Laboratory data

- KH2PO4 (tetragonal, 298 K): elastic constant C11 (experimental) 70.9 GPa
- Ar (fcc, 10 K): elastic constant C11 (experimental) 4.24 GPa